Reported measurements

## Fe0.5Mn0.5WO4 (wolframite)
Lab-measured results
density: 7.3 g/cm³

## Pb (solid at melting point)
Lab-measured results
density: 11 g/cm³